Laboratory data

MoSi2 (ceramic) | measured | Vickers hardness 12 GPa
TiC (film, CVD coating on WC-6%Co, 50 g load, CH4 flow 105 cm3/min) | measured | Vickers hardness 24 GPa
Si5.7Al0.3O0.3N7.7 (ceramic, β-SiAlON, 10 kgf load) | measured | Vickers hardness 16 GPa
Si (mean of four float-zone wafers, 293 K) | measured | Vickers hardness 9.9 GPa